Laboratory data

As measured, HgTe (adiabatic, 4 K) is found to have a bulk modulus of 47.6 GPa.

As measured, Si3N4 is found to have a bulk modulus of 194 GPa.

CaMgSi2O6 (diopside, adiabatic, Hill average from single-crystal constants, 298 K) was studied experimentally, and its bulk modulus equals 112.93 GPa.

As measured, Co (298 K) is found to have a bulk modulus of 186 GPa.

As measured, KAl3Si3O10(OH)2 (powder, muscovite, isothermal) is found to have a bulk modulus of 61.4 GPa.

MgO was studied experimentally, and its bulk modulus equals 163 GPa.

As measured, PbMoO4 (I41/a, scheelite type, K' fixed at 4, 298 K) is found to have a bulk modulus of 64 GPa.

BaSO4 (Pnma, barite, Reuss value from single-crystal elastic constants, 298 K) was studied experimentally, and its bulk modulus equals 52.4 GPa.